Laboratory data

| composition | density [g/cm³], lab-measured |
|---|---|
| S (α, orthorhombic, 298 K) | 2.086 |